[experimental] AlAs (F-43m, zincblende, 300 K): spin-orbit splitting of the valence band = 0.3 eV